Experimental results

- Co (Fm-3m, α, fcc, phase not stable at room temperature, measurement temperature unclear): unit cell (experimental) a = 3.548 Å
- CuYbPbSe3 (orthorhombic): unit cell (experimental) a = 10.399 Å
- Ca3.18Fe15.48Al1.34O28 (SFCA-I, triclinic): unit cell (experimental) a = 10.431 Å, b = 11.839 Å, c = 10.61 Å
- RbBF4 (orthorhombic): unit cell (experimental) a = 9.088 Å, b = 5.611 Å, c = 7.245 Å
- TlBa2Ca0.5Nd0.5Cu2O7 (1212): unit cell (experimental) a = 3.877 Å, c = 12.604 Å
- TbCo2B2 (I4/mmm, 298 K): unit cell (experimental) c = 9.419 Å
- Nb0.25V0.25Ti0.5 (Im-3m, β (bcc)): unit cell (experimental) a = 3.215 Å
- U (orthorhombic): unit cell (experimental) a = 2.858 Å, b = 5.876 Å, c = 4.954 Å